Reported measurements

In the laboratory, Cu (298 K) shows a standard entropy of 33.37 J/(mol K).
In the laboratory, Mg3N2 (Ia-3, 298 K) shows a standard entropy of 87.9 J/(mol K).
According to lab measurements, B4C (298 K) has a standard entropy of 27.18 J/(mol K).
According to lab measurements, As2O3 (Fd-3m, arsenolite, 298 K) has a standard entropy of 107.41 J/(mol K).
According to lab measurements, Mg3(PO4)2 (298 K) has a standard entropy of 189.2 J/(mol K).
In the laboratory, Ag2MoO4 (298.15 K) shows a standard entropy of 213 J/(mol K).
In the laboratory, ZnGeP2 shows a standard entropy of 121.4 J/(mol K).
In the laboratory, Te (P3121, A8, 298.15 K) shows a standard entropy of 49.497 J/(mol K).
In the laboratory, SrI2 (298 K) shows a standard entropy of 164 J/(mol K).
According to lab measurements, PbSiO3 (298 K) has a standard entropy of 109.7 J/(mol K).
In the laboratory, NH4VO3 (298 K) shows a standard entropy of 140.6 J/(mol K).
According to lab measurements, Al2Se3 (Cc, monoclinic, 298.15 K) has a standard entropy of 154.8 J/(mol K).
According to lab measurements, HgO (red, 298 K) has a standard entropy of 70 J/(mol K).
In the laboratory, Sn (white (I), 298 K) shows a standard entropy of 51.55 J/(mol K).
In the laboratory, PtS2 (298 K) shows a standard entropy of 74.9 J/(mol K).
According to lab measurements, UAsSe (298.15 K) has a standard entropy of 131.9 J/(mol K).
In the laboratory, CdO (rock-salt, 298 K) shows a standard entropy of 54.8 J/(mol K).
According to lab measurements, MnO2 (pyrolusite, 298 K) has a standard entropy of 53.1 J/(mol K).
According to lab measurements, MoO3 (orthorhombic, 298.15 K) has a standard entropy of 77.76 J/(mol K).
According to lab measurements, NbCr2 (cubic, 298 K) has a standard entropy of 83.7 J/(mol K).
According to lab measurements, Se (hexagonal, black, 298 K) has a standard entropy of 42.442 J/(mol K).
According to lab measurements, UO2(OH)2 (298 K) has a standard entropy of 126 J/(mol K).
According to lab measurements, NaAlSi2O6 (C2/c, jadeite, 298.15 K) has a standard entropy of 133.5 J/(mol K).
According to lab measurements, SrBr2(H2O)1 (298 K) has a standard entropy of 180 J/(mol K).
In the laboratory, Ta (cubic) shows a standard entropy of 42 J/(mol K).
In the laboratory, NiAl2O4 (298 K) shows a standard entropy of 98.32 J/(mol K).
In the laboratory, Co(OH)2 (pink, precipitated, 298 K) shows a standard entropy of 79 J/(mol K).
According to lab measurements, NpC0.91 (298 K) has a standard entropy of 72.2 J/(mol K).
In the laboratory, CaSO4 (insoluble, 298.15 K) shows a standard entropy of 106.7 J/(mol K).
In the laboratory, Ca2Al2SiO7 (gehlenite, 298.15 K) shows a standard entropy of 201.25 J/(mol K).
According to lab measurements, PbO (litharge, 298 K) has a standard entropy of 66.5 J/(mol K).
According to lab measurements, Ta (bcc, 298 K) has a standard entropy of 41.505 J/(mol K).